According to lab measurements, Au (Fm-3m, 273 K) has a density of 19.309 g/cm³.